compound & method & diffusion coefficient [cm²/s] \\
\hline
GdBaCo2O5 (double perovskite, self-diffusion, oxygen excess O5+delta, for O, 873 K) & experiment & 7e-10 \\
AgBr (for Cl, 623 K) & experiment & 5e-11 \\
Si (for Cd, 1473 K) & experiment & 1e-08 \\
Ti (β, for N, 1223 K) & experiment & 3.2e-08 \\
InSb (self-diffusion, near the melting point, for Sb) & experiment & 1.3e-14 \\
Zr (P63/mmc, α, for Fe, along c, 934 K) & experiment & 3.7e-07 \\
Fe (α, for Fe, 1173 K) & experiment & 1.8e-11 \\
MoO3 (film, CVD at 200 C, precursor/O2 ratio 1/28, annealed at 400 C, for Li) & experiment & 6.76e-12 \\
InSb (intrinsic diffusion, close to melting point, for In) & experiment & 2.3e-14 \\
LiMn2O4 (film, spinel, tracer diffusion, PLD film grown at 500 C, for Li, 573 K) & experiment & 1.4e-10 \\
Si (for Li, 1123 K) & experiment & 5e-06 \\
Pb (for Au, 438 K) & experiment & 4.6e-08 \\